Values from experiment

[lab-measured] ZnGa2S4 (defect chalcopyrite structure uncertain, 298 K): unit cell = a = 5.274 Å, c = 10.44 Å
[lab-measured] EuBa2Cu3O7 (orthorhombic 123): unit cell = b = 3.897 Å
[lab-measured] BaLa0.15Fe11.85O19 (P63/mmc, powder, magnetoplumbite, 298 K): unit cell = a = 5.894 Å, c = 23.202 Å
[lab-measured] CsCl0.8Br0.2 (Fm-3m, Fm3m (rock-salt), 833 K): unit cell = a = 7.06 Å
[lab-measured] Sc2O3 (Ia-3, bixbyite): unit cell = a = 9.847 Å
[lab-measured] CaSiO3 (parawollastonite, 298 K): unit cell = a = 15.417 Å, b = 7.321 Å, c = 7.066 Å
[lab-measured] ZnLu2S4 (orthorhombic): unit cell = a = 7.658 Å, b = 13.183 Å, c = 6.246 Å
[lab-measured] Na2B4O7(H2O)10 (borax): unit cell = a = 11.89 Å, b = 10.74 Å, c = 12.19 Å